Measured properties

Measurements on LiCl (at 589 nm, 298 K) yield a refractive index of 1.662.
By experiment, one obtains for GaP (at 193.7 nm) a refractive index of 1.207.